Measured properties

Task: give the experimental result for K2Bi8Se13 (β).
Answer: melting point 700 °C

Task: give the experimental result for Na5V12O32 (gamma sodium vanadyl vanadate).
Answer: melting point 577 °C

Task: give the experimental result for SiF4 (under pressure, sublimes at 1 atm).
Answer: melting point -90 °C

Q: What melting point has been measured for Pt0.779Rh0.221 (solidus)?
A: 1860 °C.

Q: What melting point has been measured for Ca2B2O5?
A: 1310 °C.

Q: What melting point has been measured for Cs2NbOCl5?
A: 634 °C.

Task: give the experimental result for Fe2Cl6(H2O)12 (congruent).
Answer: melting point 37 °C

Q: What melting point has been measured for Cs3Eu(SO4)3 (incongruent)?
A: 959 °C.

Q: What melting point has been measured for SrAl0.5Nb0.5O3 (congruent)?
A: 1790 °C.

Task: give the experimental result for ZrB2 (P6/mmm, AlB2 type (C32)).
Answer: melting point 3245 °C

Q: What melting point has been measured for P (white (α))?
A: 44.1 °C.

Q: What melting point has been measured for YAlO3 (orthorhombic distorted perovskite)?
A: 1875 °C.

Task: give the experimental result for LiNO3(H2O)3.
Answer: melting point 30.2 °C

Q: What melting point has been measured for Ag3AsO4 (P-43n)?
A: 950 °C.

Q: What melting point has been measured for Ru?
A: 2300 °C.

Task: give the experimental result for FeSi2 (α).
Answer: melting point 1220 °C

Q: What melting point has been measured for CdBr2?
A: 567 °C.

Task: give the experimental result for PrAl11O18 (β, approximate value).
Answer: melting point 1850 °C

Task: give the experimental result for Cs2CdCl4 (α).
Answer: melting point 488 °C

Task: give the experimental result for GeSe (incongruent).
Answer: melting point 675 °C

Q: What melting point has been measured for TiO2 (in O2 atmosphere)?
A: 1892 °C.

Task: give the experimental result for HgI2 (after solid-solid transition at 127 C).
Answer: melting point 250 °C

Q: What melting point has been measured for GeSe (NaCl type, incongruent)?
A: 670 °C.

Q: What melting point has been measured for Pb2P2O7?
A: 824 °C.

Q: What melting point has been measured for BeCl2?
A: 404 °C.

Task: give the experimental result for AgI (α).
Answer: melting point 552 °C

Q: What melting point has been measured for Ta?
A: 3014 °C.

Q: What melting point has been measured for P2O5 (stable form)?
A: 569 °C.

Task: give the experimental result for Al (99.98% purity).
Answer: melting point 660 °C

Task: give the experimental result for W2C (hexagonal, approximate).
Answer: melting point 2800 °C

Task: give the experimental result for Mg12Pr.
Answer: melting point 585 °C

Q: What melting point has been measured for Ba4.35Na1.65Nb9.65Ti0.35O30 (grown from melt of x = 0.30)?
A: 1420 °C.